[measured] Mo3Sb7 (Im-3m, Ir3Ge7 type, shortest Sb-Sb contact, Sb2-Sb2 pair, for Sb-Sb): bond length = 2.9 Å
[measured] Co (P63/mmc, α, hcp, average over the 12 near neighbours, for Co-Co): bond length = 2.5 Å
[measured] Sm (rhombohedral, for Sm-Sm): bond length = 3.6 Å
[measured] NbO2 (I41/a, low-temperature tetragonal (distorted rutile), Nb(1)-O(3'), for Nb-O): bond length = 2 Å